Experimental results

formula, source, density [g/cm³]
LuF3 (orthorhombic), lab-measured, 8.44
P (white phosphorus), lab-measured, 1.82